{"formula": "Zr5Si3", "source": "measured", "unit cell": "a = 7.89 Å, c = 5.55 Å"}
{"formula": "Rb2RuF6 (powder, cubic)", "source": "measured", "unit cell": "a = 8.51 Å"}